In the laboratory, TiBr3 (R-3, BiI3 type, 298 K) shows a formation enthalpy of -131.5 kcal/mol.
According to lab measurements, Li2SiO3 (amorphous) has a formation enthalpy of -374 kcal/mol.